Going from Co₂Ge₃Te₃ to Bi₁₂GeO₂₀, the gap rises from 0.77 eV to 3.25 eV.